Laboratory data

| compound | unit cell, experimental |
|---|---|
| Mn5Si3 (P63/mcm, D8_8) | a = 6.9 Å, c = 4.8 Å |
| Fe2O3 (γ, maghaemite, defect inverse spinel) | a = 8.35 Å |
| PbZrO3 (orthorhombic, Cm2m setting) | a = 5.89 Å, b = 5.897 Å, c = 4.134 Å |
| TiC (fcc, 298 K) | a = 4.318 Å |
| Nd3Ni0.5SnS7 (hexagonal) | a = 9.953 Å, c = 6.102 Å |
| CoBe (Pm-3m, CsCl type (B2)) | a = 2.611 Å |
| Nb2GaC (P63/mmc) | a = 3.13 Å, c = 13.56 Å |
| BaCa(CO3)2 (barytocalcite) | a = 8.092 Å, b = 5.234 Å, c = 6.544 Å |
| Cs2CrCl4 (tetragonal) | a = 5.215 Å, c = 16.46 Å |
| Y2C (R-3m, anti-CdCl2 type) | a = 3.617 Å, c = 17.96 Å |
| Mn2U (Fd-3m, Cu2Mg type (C15)) | a = 7.16 Å |
| Cr23C6 (Fm-3m, Cr23C6 type) | a = 10.656 Å |
| Co (Fm-3m, β (fcc, A1), 973 K) | a = 3.558 Å |
| BeAl2O4 (alexandrite, lightly Cr-doped) | a = 9.404 Å, b = 5.476 Å, c = 4.425 Å |
| Ca2(UO2)3O2(PO4)2(H2O)7 (phurcalite) | a = 17.415 Å, b = 16.035 Å, c = 13.598 Å |
| (H3O)Fe3(SO4)2(OH)6 (hydronium jarosite) | a = 7.31 Å, c = 17.12 Å |
| Al(H2O)6Cl3 (J2_2 type) | a = 11.8 Å, c = 11.79 Å |
| NiP2 (monoclinic, NiP2 type, annealed at 700 C, with Ni5P4) | a = 6.356 Å |
| Fe7W6 (mu) | a = 4.741 Å, c = 25.81 Å |
| LaOF (R-3m, β) | a = 4.051 Å, c = 20.213 Å |
| Li5GeAs3 | a = 6.092 Å |
| YSr2Cu3O7 (P4/mmm, 123, O7-delta) | a = 3.786 Å, c = 11.386 Å |
| S (orthorhombic) | a = 10.4 Å |
| Sn0.98Co4Sb12 (Im-3, filled skutterudite) | a = 9.114 Å |
| ZnS (F-43m, zincblende, 300 K) | a = 5.41 Å |
| MnO (powder, chemical cell, 293 K) | a = 4.43 Å |
| RhBO3 (R-3c, calcite) | a = 4.615 Å, c = 14.349 Å |
| HgSb2O6 (P-31m, PbSb2O6 type) | a = 5.27 Å, c = 4.81 Å |
| Y (Im-3m, β (bcc), high-temperature phase, stable above 1490 C) | a = 4.11 Å |
| Na2RbC60 (Pa-3, sc) | a = 14.097 Å |
| Zn2InTe3Br (cubic) | a = 6.111 Å |
| DyS2 (tetragonal) | a = 7.69 Å, c = 7.85 Å |